Reported measurements

compound, source, melting point [°C]
Ca3(VO4)2, experimental, 1470
Pb3Si2O7 (approximate), experimental, 715
Na2B4O7, experimental, 742
NdBr3 (orthorhombic), experimental, 684
U (approximate value), experimental, 1130
W2C, experimental, 2860
XeF4 (solid), experimental, 114
"VC (Fm-3m, B1)", experimental, 2770
Pa, experimental, 1600
TaF5 (monoclinic), experimental, 97
LaZn, experimental, 815
Fe2O3, experimental, 1540
KSr2Cl5 (incongruent), experimental, 642
RbBr (cubic), experimental, 677
Ga (historical measurement), experimental, 30
"HgIn2Se4 (tetragonal, congruent)", experimental, 880
As2S2 (β (black)), experimental, 308
"Ga2Sn2S5 (orthorhombic, incongruent)", experimental, 662
Os (hexagonal), experimental, 3000
Rb2NbCl6, experimental, 802
K (bcc), experimental, 62
NaBH4, experimental, 505
ZrAl3, experimental, 1580
"PrSn3 (Pm-3m, AuCu3 type)", experimental, 1160
PbMoO4, experimental, 1050
Cs3Ti2Cl9, experimental, 705
UN (face-centered cubic), experimental, 2800
"Ag2S (Pm-3m, α, CsCl type)", experimental, 825
W2C (hexagonal), experimental, 2850
PuF3, experimental, 1420
Rb4Pb(PSe4)2 (orthorhombic), experimental, 615
Bi2O3 (δ), experimental, 824